{"formula": "Am (P63/mmc, dhcp, average of Birch and Murnaghan fits)", "source": "lab-measured", "pressure derivative of the bulk modulus": 6}
{"formula": "CdTe (6-coordinate, high-pressure phase)", "source": "lab-measured", "pressure derivative of the bulk modulus": 5.1}